formula & method & standard entropy [J/(mol K)] \\
\hline
C (diamond, 298 K) & experiment & 2.378 \\